Measurements on CoGa1.2Fe0.8O4 (Fd-3m, spinel, tetrahedral A site, mean value, zero applied field, low temperature, for Fe) yield a hyperfine field of 49 T.
By experiment, one obtains for Fe5Si3 (η, hexagonal, high-field Fe site, for Fe, 77 K) a hyperfine field of 23 T.
By experiment, one obtains for Fe2O3 (powder, ε, octahedral sites Fe1 and Fe2, fitted as one sextet, for Fe, 298 K) a hyperfine field of 44.6 T.
By experiment, one obtains for SrFe12O19 (12k site, for Fe, 298 K) a hyperfine field of 41.6 T.
Measurements on FeOCl (for Fe, 4.2 K) yield a hyperfine field of 43 T.
By experiment, one obtains for Gd2Fe14B (16k1 site, for Fe, 4.2 K) a hyperfine field of 34.1 T.
Measurements on Ni2MnSb (Fm-3m, L21 full Heusler, for Sb, 4.2 K) yield a hyperfine field of 29.3 T.
Measurements on FeO(OH) (akaganeite (beta), sextet S1, approximate, for Fe, 80 K) yield a hyperfine field of 47 T.